Measured properties

Experiment gives KNbO3 (orthorhombic, r42, unclamped) a Pockels coefficient of 450 pm/V.